Ba3Zn6(TeO6)(Si2O7)2 is a wide-gap material whose bandgap is about 4.4 eV. The bandgap in TeI (α) amounts to 1.32 eV.